Reported measurements

Task: give the experimental result for Hf0.44Zr0.44Ti0.12CoSb0.8Sn0.2 (polycrystal, half-Heusler, ball-milled and hot-pressed).
Answer: nanoindentation hardness 12.8 GPa

Q: What nanoindentation hardness has been measured for SiO2 (amorphous, film, PECVD, 50 nm peak indentation depth)?
A: 9.5 GPa.